Reported measurements

Task: give the experimental result for Mg (polycrystal, selective laser melted, 96.13% dense).
Answer: Vickers hardness 52 kgf/mm²

Q: What Vickers hardness has been measured for Eu (Im-3m, bcc)?
A: 17 kgf/mm².

Task: give the experimental result for MoS2 ((100) face, hexagonal, natural molybdenite).
Answer: Vickers hardness 900 kgf/mm²

Q: What Vickers hardness has been measured for NbC (film, coating grown on AISI 1040 steel by thermo-reactive deposition, approximate value)?
A: 1790 kgf/mm².